formula	thermal conductivity (experimental) [W/(cm K)]
Dy (P63/mmc, hcp, 300 K)	0.11
Na0.804WO3 (along [100], 771 K)	0.257
MgSnO3 (bulk density 5.18 g/cm3, water absorption 0.26%, 355.6 K)	0.0732
TiC (sample density 4.77 g/cm3, 1602 K)	0.439
ThC2 (α, monoclinic, 623 K)	0.21
Ho (along b, 298 K)	0.14
Fe (700 K)	0.487
S (amorphous, 300 K)	0.00209
Se (amorphous, 323.2 K)	0.00818
AlN (polycrystal, 298 K)	3
BeO (ceramic, ceramic of density 2.8 g/cm3, 298 K)	1.592
Ta (500 K)	0.58
MgAl2O4 (Fd-3m, polycrystal, spinel, slip-cast, porosity 7.65%, 473.2 K)	0.119
Lu (polycrystal, provisional value, 298.2 K)	0.164
WSi2 (tetragonal)	0.48
Fe (Im-3m, bcc, 300 K)	0.8
Al2O3 (polycrystal, 1000 K)	0.078
ZnSO4(H2O)7 (doped with 0.25 wt% FeSO4.7H2O, first cooling run, 20.5 K)	0.252
Y3Al5O12 (Ia-3d, garnet, doped with 1.4e20 cm-3 Nd3+, 300 K)	0.13
SiC (β (cubic, 3C))	5
YLiF4 (tetragonal, 300 K)	0.06
Pd (Fm-3m, fcc)	0.754
La2Be2O5 (along c)	0.047
Si (electrical conductivity 500 S/cm, 298 K)	1.133
CaCO3 (R-3c, calcite, in the basal plane, 273.2 K)	0.0466
Cu (99.999% pure, 100 K)	4.8
V (973 K)	0.39
In0.44Ga0.56As (polycrystal, undoped or lightly doped, 298 K)	0.048
TiO2 (1200 K)	0.034
Y3Al5O12 (cubic, Nd-doped laser crystal)	0.13
KH2PO4 (at 273 or 293 K, along c)	0.02
CdS (P63mc, wurtzite, 300 K)	0.2